Values from experiment

compound & method & refractive index \\
\hline
RbCl (Fm-3m, rocksalt) & experiment & 1.5 \\